Laboratory data

Cu2HgGeTe4 (I-42m, stannite, 300 K) was studied experimentally, and its density equals 6.783 g/cm³.